compound & method & piezoelectric coefficient d25 [pC/N] \\
\hline
Li2SO4(H2O) (monoclinic, point group 2) & experiment & -5 \\